{"formula": "Eu (4d, for Eu)", "source": "experimental", "core-level binding energy [eV]": 134}
{"formula": "Li2Si2O5 (polycrystal, Si 2p, glass ceramic crystallized at 1 atm, for Si)", "source": "experimental", "core-level binding energy [eV]": 101.95}
{"formula": "Mo (3p1/2, for Mo)", "source": "experimental", "core-level binding energy [eV]": 411.6}
{"formula": "La2O2(CO3) (powder, C 1s, carbonate surface species on La2O3 powder, for C)", "source": "experimental", "core-level binding energy [eV]": 289.7}
{"formula": "Th (4s, for Th)", "source": "experimental", "core-level binding energy [eV]": 1330}
{"formula": "Sr0.86Ce0.14FeO3 (powder, perovskite, Fe 2p3/2, component assigned to Fe(IV), oxygen-deficient (3-delta), for Fe)", "source": "experimental", "core-level binding energy [eV]": 713.1}
{"formula": "C (film, graphene, C 1s, sp2 component, about 5 layers on SiC, for C)", "source": "experimental", "core-level binding energy [eV]": 284.5}
{"formula": "I (4d3/2, for I)", "source": "experimental", "core-level binding energy [eV]": 50.6}
{"formula": "InCl3 (3d5/2, for In)", "source": "experimental", "core-level binding energy [eV]": 446}
{"formula": "Al (film, Al 2p, film grown on GaAs(110), for Al)", "source": "experimental", "core-level binding energy [eV]": 73.1}
{"formula": "Co (3s, relative to Fermi level, for Co)", "source": "experimental", "core-level binding energy [eV]": 101}
{"formula": "ZnSO3 (O 1s, C 1s reference 285 eV, for O)", "source": "experimental", "core-level binding energy [eV]": 532.1}
{"formula": "Ru (3s, for Ru)", "source": "experimental", "core-level binding energy [eV]": 586.2}
{"formula": "MgO (Mg 2p, for Mg)", "source": "experimental", "core-level binding energy [eV]": 51}
{"formula": "ZrO2 (3p3/2, for Zr)", "source": "experimental", "core-level binding energy [eV]": 332}
{"formula": "Au (4f7/2, for Au)", "source": "experimental", "core-level binding energy [eV]": 83.95}